Laboratory data

Ca0.73Nd0.18TiO3 (ceramic, at 3.07 GHz) | measured | static permittivity 141